Experimental results

ZnCl2 (298 K) by measurement -> standard entropy 112 J/(mol K)
Mg(OH)2 (hexagonal, 298 K) by measurement -> standard entropy 63 J/(mol K)
U4O9 (phase stable below 348 K, 298.15 K) by measurement -> standard entropy 334 J/(mol K)
Mg(ClO4)2(H2O)6 (298 K) by measurement -> standard entropy 521 J/(mol K)
MgCl2(H2O)6 (monoclinic) by measurement -> standard entropy 366 J/(mol K)
Pb3O4 (298 K) by measurement -> standard entropy 211 J/(mol K)
NaNO3 (298 K) by measurement -> standard entropy 117 J/(mol K)
Cr(OH)3 (amorphous) by measurement -> standard entropy 95 J/(mol K)
MgO (Fm-3m, periclase, 298 K) by measurement -> standard entropy 27 J/(mol K)
Ni3P (tetragonal, 298 K) by measurement -> standard entropy 106 J/(mol K)
AgF(H2O)4 by measurement -> standard entropy 268 J/(mol K)
FeO (298 K) by measurement -> standard entropy 61 J/(mol K)
TiH2 (298 K) by measurement -> standard entropy 30 J/(mol K)
AlF3 (R32, D0_14 type, 298 K) by measurement -> standard entropy 66 J/(mol K)
TiO2 (P42/mnm, rutile, 298 K) by measurement -> standard entropy 51 J/(mol K)
AuPb2 (tetragonal, 298 K) by measurement -> standard entropy 175 J/(mol K)
B2O3 (amorphous, 298 K) by measurement -> standard entropy 81 J/(mol K)
FeO (298 K) by measurement -> standard entropy 58 J/(mol K)
Ni2SiO4 (olivine, 298 K) by measurement -> standard entropy 128 J/(mol K)
HgS (red form, 298 K) by measurement -> standard entropy 82 J/(mol K)
S (orthorhombic, 298 K) by measurement -> standard entropy 32 J/(mol K)
AgCl (298 K) by measurement -> standard entropy 96 J/(mol K)
CaTe (298 K) by measurement -> standard entropy 81 J/(mol K)
I2 (rhombic, 298 K) by measurement -> standard entropy 116 J/(mol K)
ScI3 (R-3, FeCl3 type, 298 K) by measurement -> standard entropy 198 J/(mol K)
NH4I by measurement -> standard entropy 113 J/(mol K)
Mg (P63/mmc, hcp, 298 K) by measurement -> standard entropy 33 J/(mol K)
Sb2O4 (Pna21, 298 K) by measurement -> standard entropy 127 J/(mol K)
CsOH (298.15 K) by measurement -> standard entropy 104 J/(mol K)
AuF3 (298 K) by measurement -> standard entropy 114 J/(mol K)
KAlSi1.81O5.62(H2O)1.69 (merlinoite, 298 K) by measurement -> standard entropy 260 J/(mol K)
CaH2 (orthorhombic, 298 K) by measurement -> standard entropy 42 J/(mol K)